Measurements on BN (ceramic, cubic) yield a Vickers hardness of 7500 kgf/mm².
Measurements on NbSi2 yield a Vickers hardness of 950 kgf/mm².
By experiment, one obtains for Gd3Sc2Ga3O12 (Ia-3d, (111) face, garnet, Nd, Cr doped) a Vickers hardness of 1250 kgf/mm².
By experiment, one obtains for Ba8Pd2.9Si43.1 (Pm-3n, clathrate-I) a Vickers hardness of 767 kgf/mm².
Measurements on CuFeS2 (chalcopyrite, mean of range 174-245) yield a Vickers hardness of 203 kgf/mm².
By experiment, one obtains for W (polycrystal, 200 g load, electron beam melted) a Vickers hardness of 386 kgf/mm².
By experiment, one obtains for W (polycrystal, 100 g load, electron beam melted) a Vickers hardness of 397 kgf/mm².
Measurements on Pt (annealed) yield a Vickers hardness of 65 kgf/mm².
By experiment, one obtains for LiNbO3 ((001) face, load-corrected true hardness, sample A) a Vickers hardness of 630 kgf/mm².
By experiment, one obtains for Rh (film, electrodeposited from sulfate bath at 70 C, 150 g load) a Vickers hardness of 1040 kgf/mm².
By experiment, one obtains for CrN a Vickers hardness of 1090 kgf/mm².
Measurements on Er (load-independent (flat part of load-hardness curve)) yield a Vickers hardness of 116 kgf/mm².
By experiment, one obtains for Ag2Te (hessite, natural mineral, mean) a Vickers hardness of 33 kgf/mm².
By experiment, one obtains for Ni3Al (powder, as-quenched rapidly solidified powder, partially ordered (S = 0.55)) a Vickers hardness of 530 kgf/mm².
Measurements on Ti (polycrystal, commercially pure grade 1 bulk, typical) yield a Vickers hardness of 145 kgf/mm².
By experiment, one obtains for Nb (annealed, approximate guide value) a Vickers hardness of 60 kgf/mm².
Measurements on V0.85O0.15 (β) yield a Vickers hardness of 1100 kgf/mm².
Measurements on (MnO)0.253(ZnO)0.221(Fe2O3)0.526 (ceramic, hot-pressed) yield a Vickers hardness of 650 kgf/mm².
Measurements on Mg80Y10Cu10 (amorphous) yield a Vickers hardness of 218 kgf/mm².
Measurements on WC yield a Vickers hardness of 3000 kgf/mm².
By experiment, one obtains for MnTe0.13Se0.87 (Fm-3m, NaCl type) a Vickers hardness of 115 kgf/mm².
By experiment, one obtains for Pd (Fm-3m, fcc, 99.99% pure, vacuum annealed 3 h at 1570 K, 873 K) a Vickers hardness of 28 kgf/mm².
By experiment, one obtains for Cu7Hg6 (kolymite, 20 g load, average) a Vickers hardness of 247 kgf/mm².
By experiment, one obtains for Ta (annealed) a Vickers hardness of 90 kgf/mm².
Measurements on WSi2 (10 g load) yield a Vickers hardness of 1630 kgf/mm².
By experiment, one obtains for MoS2 (molybdenite, natural mineral, mean of reported values) a Vickers hardness of 32 kgf/mm².
By experiment, one obtains for Ir (fcc, 293 K) a Vickers hardness of 200 kgf/mm².
Measurements on W (annealed, 99.89% pure, microhardness) yield a Vickers hardness of 250 kgf/mm².
By experiment, one obtains for C (diamond, natural diamond) a Vickers hardness of 10000 kgf/mm².
By experiment, one obtains for C a Vickers hardness of 8000 kgf/mm².
By experiment, one obtains for HfO2 a Vickers hardness of 764 kgf/mm².
Measurements on Al2O3 (R-3c, corundum, abrasive-paper grain, load-independent corrected value) yield a Vickers hardness of 1800 kgf/mm².